| composition | density [g/cm³], lab-measured |
|---|---|
| Bi2S3 (bismuthinite, native mineral, specific gravity) | 6.643 |
| Y (α, 293 K) | 4.47 |
| FePO4(H2O)3 (koninckite, specific gravity of mineral) | 2.3 |
| CsZnBP2O8 (triclinic, calculated from X-ray cell) | 3.545 |
| (NH4)2SO4 (orthorhombic, 273 K) | 1.7779 |
| ScRh3Si7 (R-3c, from lattice constants) | 5.706 |
| ErLiF4 (I41/a, scheelite) | 5.83 |
| ZrSiO4 (I41/amd, zircon) | 4.56 |
| S (α, 293 K) | 2.037 |
| NH4F (solid) | 1.01 |
| Sn (298 K) | 7.265 |
| Cu4Fe5S8 (P222, haycockite, from X-ray cell) | 4.35 |